Task: give the experimental result for MnO (face-centred cubic).
Answer: magnetic order antiferromagnetic

Task: give the experimental result for Be5Fe (Fd-3m, C15 (MgCu2 type), seen at liquid-air temperature only).
Answer: magnetic order ferromagnetic

Q: What magnetic order has been measured for La0.8Bi0.2MnO3?
A: ferromagnetic.

Task: give the experimental result for PrTiO3 (Pnma, Ti sublattice; Pr sublattice canted).
Answer: magnetic order antiferromagnetic

Task: give the experimental result for CoPt (tetragonal).
Answer: magnetic order ferromagnetic

Task: give the experimental result for LaMnPO (checkerboard type).
Answer: magnetic order antiferromagnetic

Q: What magnetic order has been measured for RbC60 (orthorhombic polymer)?
A: antiferromagnetic.

Task: give the experimental result for FeCl2(H2O)2 (monoclinic).
Answer: magnetic order antiferromagnetic

Q: What magnetic order has been measured for TbPO4 (I41/amd, zircon, moments tilt off c with monoclinic distortion below 2.15 K)?
A: antiferromagnetic.

Q: What magnetic order has been measured for Fe3Al (Fm-3m, DO3, ordered)?
A: ferromagnetic.

Task: give the experimental result for MnO (Type II fcc antiferromagnetic structure).
Answer: magnetic order antiferromagnetic

Q: What magnetic order has been measured for CrI3 (monolayer, 15 K)?
A: ferromagnetic.